As measured, Po (β, 298 K) is found to have a density of 9.398 g/cm³.
In2O3 (Ia-3, bixbyite, theoretical density from X-ray cell) was studied experimentally, and its density equals 7.12 g/cm³.
(NH4)2CrO4 was studied experimentally, and its density equals 1.917 g/cm³.
CaAl2SiO6 (Ca-Al-pyroxene, 298 K) was studied experimentally, and its density equals 3.438 g/cm³.
As measured, SiC (P63mc, 4H, 298 K) is found to have a density of 3.22 g/cm³.
As measured, Co (α, 293 K) is found to have a density of 8.9 g/cm³.
As measured, Mn3O4 (given as specific gravity) is found to have a density of 4.86 g/cm³.
Fe2O3 (R-3c, hematite) was studied experimentally, and its density equals 5.3 g/cm³.
As measured, Zn(N2H4)2(NCS)2 (monoclinic) is found to have a density of 1.914 g/cm³.
K6V3Mo10O40(H2O)13 (P-43m, α-Keggin-type, X-ray density) was studied experimentally, and its density equals 3.085 g/cm³.
As measured, MgNH4PO4(H2O) (dittmarite, calculated from unit cell) is found to have a density of 2.19 g/cm³.
As measured, Na2Mg(SO4)2(H2O)4 (astrakhanite) is found to have a density of 2.232 g/cm³.